According to lab measurements, NaCl (cubic, 298 K) has a linear thermal expansion coefficient of 40 10⁻⁶/K.
According to lab measurements, Cu (commercial purity, grade T1) has a linear thermal expansion coefficient of 16.6 10⁻⁶/K.
In the laboratory, InP (F-43m, sphalerite, 300 K) shows a linear thermal expansion coefficient of 4.6 10⁻⁶/K.
According to lab measurements, Zr (α, hcp, along a, 298 K) has a linear thermal expansion coefficient of 5.2 10⁻⁶/K.
According to lab measurements, PbS (Fm-3m, polycrystal, B1, bulk coarse-grained, approximate value, 293 K) has a linear thermal expansion coefficient of 21 10⁻⁶/K.
According to lab measurements, MgAl2O4 (Fd-3m, ceramic, spinel, 303 to 1173 K) has a linear thermal expansion coefficient of 8 10⁻⁶/K.
In the laboratory, Au (73 K) shows a linear thermal expansion coefficient of 9.1 10⁻⁶/K.
According to lab measurements, ZnAl2O4 (Fd-3m, gahnite, normal spinel, 313 K) has a linear thermal expansion coefficient of 6 10⁻⁶/K.
In the laboratory, SiC (ceramic, β, cubic, 293 to 1273 K) shows a linear thermal expansion coefficient of 4.35 10⁻⁶/K.
In the laboratory, Cu3(CO3)2(OH)2 (azurite, in (010) plane, 31.5 deg from c, along principal axis III, 298 K) shows a linear thermal expansion coefficient of -0.98 10⁻⁶/K.
According to lab measurements, NaBrO3 (573 K) has a linear thermal expansion coefficient of 55.2 10⁻⁶/K.
According to lab measurements, KH2PO4 (in the basal plane, 250 K) has a linear thermal expansion coefficient of 24.6 10⁻⁶/K.
According to lab measurements, Ag (500 K) has a linear thermal expansion coefficient of 20.6 10⁻⁶/K.
In the laboratory, Au (annealed, 273 to 373 K) shows a linear thermal expansion coefficient of 14.6 10⁻⁶/K.
In the laboratory, SiC (F-43m, 3C, recommended value, 300 K) shows a linear thermal expansion coefficient of 2.77 10⁻⁶/K.
In the laboratory, Mg3B7O13Cl (boracite, 313 K) shows a linear thermal expansion coefficient of 3.91 10⁻⁶/K.
According to lab measurements, Nd2O3 (298 to 1273 K) has a linear thermal expansion coefficient of 11.4 10⁻⁶/K.
In the laboratory, SiO2 (amorphous, approximate, fused quartz substrate, 373 to 673 K) shows a linear thermal expansion coefficient of 0.5 10⁻⁶/K.
In the laboratory, Cr2AlC (along c) shows a linear thermal expansion coefficient of 12.1 10⁻⁶/K.
In the laboratory, U (alpha, along b, 273 to 923 K) shows a linear thermal expansion coefficient of -8.6 10⁻⁶/K.
In the laboratory, CrSi2 shows a linear thermal expansion coefficient of 9.6 10⁻⁶/K.
According to lab measurements, Eu2O3 (300 to 373 K) has a linear thermal expansion coefficient of 10.4 10⁻⁶/K.
According to lab measurements, K2Si2O5 (amorphous) has a linear thermal expansion coefficient of 18.339 10⁻⁶/K.
In the laboratory, NH4H2AsO4 (along a, 293 K) shows a linear thermal expansion coefficient of 28 10⁻⁶/K.